Measured properties

Researchers measured Fe and found that its shear modulus is 78.8 GPa.
Researchers measured TiC (cubic) and found that its shear modulus is 172 GPa.
When Si3N4 (ceramic, hot-pressed) is measured, the shear modulus is 120 GPa.
When Al (approximate, sample dependent) is measured, the shear modulus is 26 GPa.
When Sb (polycrystal) is measured, the shear modulus is 21 GPa.
When Ag (shear on (111) plane, along [11-2]) is measured, the shear modulus is 19.7 GPa.
Researchers measured Cu (polycrystal, oxygen-free copper, 99.9%, typical wrought) and found that its shear modulus is 44 GPa.
When B4C (298 K) is measured, the shear modulus is 185 GPa.
When Cu is measured, the shear modulus is 45.8 GPa.
When KF (Fm-3m, rock salt, Hill average of single-crystal constants, 298 K) is measured, the shear modulus is 16.88 GPa.
When NH4Al(SO4)2(H2O)12 (Hill average of single-crystal constants, 298 K) is measured, the shear modulus is 7.73 GPa.
Researchers measured Al2O3 (ceramic, 99.5% alumina, >99% dense, microwave-annealed 1400 C, 30 mm tile) and found that its shear modulus is 151.8 GPa.
When Ag (Fm-3m, fcc) is measured, the shear modulus is 26 GPa.
When Fe2O3 (hematite, 298 K) is measured, the shear modulus is 91 GPa.
Researchers measured V and found that its shear modulus is 46.1 GPa.
Researchers measured Mg (approximate engineering value) and found that its shear modulus is 17 GPa.
Researchers measured CaSO4 (anhydrite, isotropic polycrystalline average) and found that its shear modulus is 29.1 GPa.
Researchers measured Zn and found that its shear modulus is 38 GPa.
Researchers measured NaCl (polycrystal, 98% dense) and found that its shear modulus is 14.7 GPa.
Researchers measured CsBr (polycrystal, Hill average computed from single-crystal elastic constants, 80 K) and found that its shear modulus is 10.4 GPa.
Researchers measured Mo0.9966Si0.0034 (solid solution, 0.34 at.% Si) and found that its shear modulus is 119.9 GPa.
Researchers measured Al23O27N5 (Fd-3m, spinel) and found that its shear modulus is 128 GPa.
Researchers measured Mg2SiO4 (olivine) and found that its shear modulus is 82 GPa.
When VSi2 is measured, the shear modulus is 142 GPa.
When Be3Al2Si6O18 (P6/mcc, beryl, 298 K) is measured, the shear modulus is 79.2 GPa.
When Au (torsion modulus, rod axis along given direction, along [111]) is measured, the shear modulus is 17.65 GPa.
When C (polycrystal, diamond, 298 K) is measured, the shear modulus is 533 GPa.
Researchers measured Bi (isotropic aggregate, extrapolated to 0 K, averaged literature data, 0 K) and found that its shear modulus is 15.69 GPa.
Researchers measured Th0.977Ca0.023O1.977 (ceramic, ThO2 + 0.5 wt% CaO, sintered, 773 K) and found that its shear modulus is 86.6 GPa.
Researchers measured ZrC (carbon-deficient, C/Zr 0.89-0.94, 298 K) and found that its shear modulus is 172 GPa.
Researchers measured TeO2 (tetragonal, Hill average from single-crystal constants, 293 K) and found that its shear modulus is 20.42 GPa.
When Al2O3 (R-3c, ceramic, α (corundum), 99.5% alumina, 3.87 g/cm3) is measured, the shear modulus is 152 GPa.